Values from experiment

In the laboratory, BeAl2O4 (ceramic, 293 to 1273 K) shows a linear thermal expansion coefficient of 6.4 10⁻⁶/K.
In the laboratory, Pu (α, average over axes, 294 to 377 K) shows a linear thermal expansion coefficient of 56 10⁻⁶/K.